Measured properties

Task: give the experimental result for CaO (Fm-3m, rocksalt, adiabatic).
Answer: pressure derivative of the bulk modulus 6

Task: give the experimental result for C60 (fcc, fitted with B(0) = 9.6 GPa, 298 K).
Answer: pressure derivative of the bulk modulus 19

Q: What pressure derivative of the bulk modulus has been measured for Ti?
A: 4.3.

Q: What pressure derivative of the bulk modulus has been measured for CaSnO3?
A: 5.6.

Q: What pressure derivative of the bulk modulus has been measured for Fe0.8Ni0.2 (ε (hcp), high-pressure phase, extrapolated to zero pressure)?
A: 5.

Q: What pressure derivative of the bulk modulus has been measured for Au?
A: 6.2.

Task: give the experimental result for CsI (Pm-3m, CsCl structure, adiabatic, dB_S/dP, 298 K).
Answer: pressure derivative of the bulk modulus 5.7

Q: What pressure derivative of the bulk modulus has been measured for Zr?
A: 3.8.

Task: give the experimental result for V3Ge (adiabatic, 298 K).
Answer: pressure derivative of the bulk modulus 3.8

Task: give the experimental result for Fe3O4 (Fd-3m, magnetite, isothermal, natural crystal).
Answer: pressure derivative of the bulk modulus 5.2

Task: give the experimental result for InSe (powder, monoclinic, metastable high-pressure phase).
Answer: pressure derivative of the bulk modulus 5.4

Q: What pressure derivative of the bulk modulus has been measured for AgBr?
A: 7.

Task: give the experimental result for CaMgSi2O6 (clinopyroxene, adiabatic modulus, uncertainty 1.8).
Answer: pressure derivative of the bulk modulus 4.5

Q: What pressure derivative of the bulk modulus has been measured for Ca?
A: 2.6.

Q: What pressure derivative of the bulk modulus has been measured for Fe (Im-3m, polycrystal, bcc)?
A: 5.3.

Task: give the experimental result for CaO (adiabatic).
Answer: pressure derivative of the bulk modulus 5.2

Q: What pressure derivative of the bulk modulus has been measured for MgO (powder, periclase, isothermal)?
A: 4.7.

Task: give the experimental result for LiCl.
Answer: pressure derivative of the bulk modulus 4.7

Task: give the experimental result for Nd.
Answer: pressure derivative of the bulk modulus 3

Task: give the experimental result for SiO2 (quartz, isothermal).
Answer: pressure derivative of the bulk modulus 6

Task: give the experimental result for MgF2 (TiO2 type).
Answer: pressure derivative of the bulk modulus 4.2

Q: What pressure derivative of the bulk modulus has been measured for NaI (298 K)?
A: 5.6.

Task: give the experimental result for KI (Fm-3m, rock salt, isothermal, 298 K).
Answer: pressure derivative of the bulk modulus 5.1

Task: give the experimental result for NaCl (Fm-3m, rock salt, adiabatic modulus, 300 K).
Answer: pressure derivative of the bulk modulus 5.3